## ZnO (at 529 nm, hexagonal, along c)
Experimental results
refractive index: 2

## K2(UO2)2(VO4)2(H2O)3 (at 589 nm, carnotite, least principal value)
Experimental results
refractive index: 1.8

## TiO2 (amorphous, film, at 550 nm, deposited at room temperature without bias by filtered cathodic vacuum arc)
Experimental results
refractive index: 2.6

## CaCO3 (R-3c, at 404.7 nm, calcite, in the basal plane, 291 K)
Experimental results
refractive index: 1.7

## Mg2SiO4 (Pnma, at 589 nm, olivine, natural olivine, 0 at.% Fe, greatest principal value)
Experimental results
refractive index: 1.7

## NH4NO3 (Pnma, at 589 nm, orthorhombic, stable 32 to 84 C, least principal value)
Experimental results
refractive index: 1.5

## TiO2 (at 589 nm, rutile, along c)
Experimental results
refractive index: 2.9

## NaNH4HPO4(H2O)4 (P-1, at 589 nm, greatest principal value)
Experimental results
refractive index: 1.5

## AlAs
Experimental results
refractive index: 2.9

## KH2PO4 (at 632.8 nm, along c)
Experimental results
refractive index: 1.5

## BaSO4
Experimental results
refractive index: 1.6

## CuSO4(H2O)5 (P-1, at 589 nm, chalcanthite, least principal value)
Experimental results
refractive index: 1.5

## Tm2O3 (at 589 nm, B)
Experimental results
refractive index: 2

## AlP (F-43m, sphalerite, average between LO phonon and gap (n infinity), 298 K)
Experimental results
refractive index: 2.8

## Mg4Al10Si2O23 (at 589 nm, least principal value)
Experimental results
refractive index: 1.7

## Na2CO3(H2O)7 (at 589 nm, orthorhombic, greatest principal value)
Experimental results
refractive index: 1.4

## Ca2Al2O5(H2O)8 (at 589 nm, C2AH8, along c)
Experimental results
refractive index: 1.5

## ZnCa(OH)2SiO3 (at 589 nm, clinohedrite, single value for biaxial crystal)
Experimental results
refractive index: 1.7

## Te (film, at 10000 nm)
Experimental results
refractive index: 4.8

## Si (film, at 2000 nm)
Experimental results
refractive index: 3.5

## KBr (wavelength not stated; range 0.5-25 um)
Experimental results
refractive index: 1.5

## CaCO3 (R-3c, at 800 nm, calcite, in the basal plane)
Experimental results
refractive index: 1.6

## GeSe4 (amorphous, at 12000 nm)
Experimental results
refractive index: 2.4

## ZnAs2O4 (P21/c, at 589 nm, leiteite, least principal value)
Experimental results
refractive index: 1.9